Reported measurements

Task: give the experimental result for CdSnP2 (I-42d, chalcopyrite, in the basal plane).
Answer: static permittivity 11.8

Q: What static permittivity has been measured for Li2B4O7 (tetragonal (4mm), along c)?
A: 8.07.

Q: What static permittivity has been measured for Ni0.35Zn0.65Fe1.748Al0.252O4 (Fd-3m, ceramic, spinel, at 1 GHz, 4.5% porosity)?
A: 11.2.

Q: What static permittivity has been measured for H2O (ice, below 1 kHz, approximate)?
A: 100.

Q: What static permittivity has been measured for Ba2NaNb5O15 (along c)?
A: 32.

Task: give the experimental result for Ba2ZnWO6 (ceramic, at 8 GHz, sintered at 1340 C).
Answer: static permittivity 28.1

Q: What static permittivity has been measured for Bi2Ti4O11 (ceramic, microwave)?
A: 47.

Task: give the experimental result for Sr2GdSbO6 (tetragonal, at 1 MHz).
Answer: static permittivity 10.9

Q: What static permittivity has been measured for BaTiO3 (ceramic, tetragonal, poled, perpendicular to poling axis, constant strain (clamped), 298 K)?
A: 1123.

Q: What static permittivity has been measured for Na2SO4(H2O)10 (at 1 kHz)?
A: 7.9.

Task: give the experimental result for ZrO2 (film, gate dielectric).
Answer: static permittivity 23

Task: give the experimental result for Al2O3 (approximate, about 1 kHz to 1 MHz, 298 K).
Answer: static permittivity 9.9

Task: give the experimental result for MgSO4(H2O)7 (along optical axis of least refractive index).
Answer: static permittivity 5.26

Q: What static permittivity has been measured for BaAl0.4Fe11.6O19 (ceramic, M-type hexaferrite, at 1 GHz, about 96% dense, sintered with 3 wt% Bi2O3)?
A: 8.89.

Q: What static permittivity has been measured for Ba2La4Ti5O18 (ceramic, at microwave frequency)?
A: 46.

Q: What static permittivity has been measured for LiTaO3 (doped with 0.02 wt% Fe, along c)?
A: 43.